SrZrO3 (ceramic) was studied experimentally, and its Young's modulus equals 280 GPa.

As measured, Rh is found to have a Young's modulus of 378 GPa.

As measured, Cu (473 K) is found to have a Young's modulus of 104 GPa.

Si3N4 (ceramic, hot pressed, commercial) was studied experimentally, and its Young's modulus equals 310 GPa.

SiC (fibre) was studied experimentally, and its Young's modulus equals 480 GPa.

SrF2 (298 K) was studied experimentally, and its Young's modulus equals 88 GPa.

Sn (commercially pure, 298 K) was studied experimentally, and its Young's modulus equals 44 GPa.

As measured, W (fibre) is found to have a Young's modulus of 407 GPa.

Ta (polycrystal, annealed sheet) was studied experimentally, and its Young's modulus equals 186 GPa.

Eu (Im-3m, bcc, 298 K) was studied experimentally, and its Young's modulus equals 18 GPa.

As measured, BeO (ceramic, typical value, 1473 K) is found to have a Young's modulus of 331 GPa.

As measured, CsBr (polycrystal, cubic, polycrystal average from single-crystal data, 293 K) is found to have a Young's modulus of 23 GPa.

Si3N4 (ceramic, hot-pressed with MgO additive, 0.4% porosity, static modulus, 298 K) was studied experimentally, and its Young's modulus equals 315 GPa.

As measured, MgF2 (298 K) is found to have a Young's modulus of 138 GPa.

Ni was studied experimentally, and its Young's modulus equals 186 GPa.

As measured, Cr (polycrystal, electrolytic, 1073 K) is found to have a Young's modulus of 255 GPa.